Reported measurements

- Al4SiO8 (mullite (2:1)): unit cell (measured) a = 7.579 Å, b = 7.691 Å, c = 2.888 Å
- BaMg(CO3)2 (norsethite): unit cell (measured) a = 5.022 Å
- Pb(VO)2(PO4)2(H2O)4 (β): unit cell (measured) a = 6.377 Å, b = 6.384 Å, c = 25.357 Å
- TiB2 (hexagonal): unit cell (measured) a = 3.03 Å
- CrF2 (distorted rutile, 298 K): unit cell (measured) a = 4.732 Å, b = 4.718 Å, c = 3.505 Å
- In4Te3 (orthorhombic, In4Se3 type): unit cell (measured) a = 15.63 Å, b = 12.756 Å, c = 4.441 Å
- MnBi (P63/mmc, NiAs type): unit cell (measured) a = 4.3 Å, c = 6.12 Å
- Pb2Ti2O5F2 (Fd-3m, pyrochlore): unit cell (measured) a = 10.372 Å
- Cs (bcc, 263 K): unit cell (measured) a = 6.14 Å
- Mn3(Co(CN)6)2(H2O)12 (Fm-3m): unit cell (measured) a = 10.436 Å
- UGaRu (P-62m, Fe2P type): unit cell (measured) c = 3.818 Å
- Al4C3 (D71): unit cell (measured) a = 3.33 Å, c = 24.94 Å